Measured properties

KCl | experimental | band gap 9.0 eV